formula, source, unit cell
BiTeI (CdI2 type), lab-measured, "a = 4.31 Å, c = 6.83 Å"